Measured properties

ZnS (one of two polymorphs, 298 K) by measurement -> band gap 3.54 eV
AgBr (indirect, 4.2 K) by measurement -> band gap 2.7 eV
In0.66Ga0.34As (intrinsic gap E0, relaxed, from lightly p-doped sample, lineshape fit with excitonic effects, spectral ellipsometry) by measurement -> band gap 0.61 eV
ReSi1.75 (triclinic) by measurement -> band gap 0.16 eV